Measured properties

Ni (film, polycrystalline) by measurement -> work function 5.15 eV
Ta by measurement -> work function 4.39 eV
Pd (polycrystal) by measurement -> work function 5.6 eV
CaB6 (Richardson work function) by measurement -> work function 2.86 eV